Experimental results

composition	refractive index (measured)
BeO (bromellite)	1.725
Sb2O4 (at 589 nm, cervantite, least principal value)	1.83
KNO3 (at 589 nm, niter, least principal value)	1.334
SrPt(CN)4(H2O)5 (at 589 nm, greatest principal value)	1.637
Al2(OH)3AsO4(H2O)3 (at 589 nm, least principal value)	1.54
PbO (P4/nmm, at 589 nm, litharge, anisotropic crystal)	2.66
LiNdP4O12 (C2/c, monoclinic, middle principal value)	1.6125
Ge (IR window material)	4.01